Experimental results

composition & method & defect level above the valence band [eV] \\
\hline
Cd0.9Mn0.1Te (acceptor, from quantum defect fit to absorption spectrum, for P, 80 K) & experiment & 0.11 \\
SiC (P63mc, 6H, deep B acceptor, lower level of doublet, B-diffused junction, for B) & experiment & 0.63 \\
Ge (double acceptor, first ionisation level, for Co) & experiment & 0.25 \\
Si (acceptor, X centre, for Al-C complex) & experiment & 0.0563 \\
Si (electron-irradiated, for vacancy) & experiment & 0.13 \\
GaAs (acceptor, complex involving Si, for Si complex) & experiment & 0.1 \\
Si (donor, interstitial, after quenching, for Fe) & experiment & 0.385 \\
SiC (P63mc, 6H, acceptor, isolated B, for B) & experiment & 0.32 \\
Si (bistable pair, second configuration, for Cu-Au pair) & experiment & 0.42 \\
GaP (acceptor, approximate, for Co) & experiment & 0.4 \\
InP (acceptor, Cr-doped as-grown crystals, for Cr) & experiment & 1 \\
SiC (P63mc, 6H, deep acceptor, tentative assignment, for boron-silicon antisite complex) & experiment & 0.65 \\
SiC (shallow acceptor, off-centre B on Si site, for B) & experiment & 0.3 \\
Ge (first acceptor level 0/-, substitutional, for Ag) & experiment & 0.13 \\
Ge (acceptor, for Cd, 20 K) & experiment & 0.06 \\
Si (hole trap, for Fe_i-V2 complex (interstitial Fe, divacancy)) & experiment & 0.184 \\
Ge (hole trap, assigned to interstitial Cu, quenched, for Cu) & experiment & 0.23 \\
InP (deep acceptor, for Cr) & experiment & 0.96 \\
Si (level H191, fast-diffusing, for Hf) & experiment & 0.43 \\
Ge (double acceptor, first level, singly ionized Zn-, substitutional, for Zn) & experiment & 0.03 \\
Si (single donor, substitutional Ni-H complex, for NiH) & experiment & 0.49 \\
InSb (acceptor, for Zn) & experiment & 0.0091 \\
GaN (one of four reported levels, for Zn) & experiment & 1.72 \\
Ge (acceptor, singly charged A-, for Ni) & experiment & 0.22 \\